Experimental results

Task: give the experimental result for KGd(WO4)2.
Answer: melting point 1075 °C

Task: give the experimental result for As (at 36 atm).
Answer: melting point 814 °C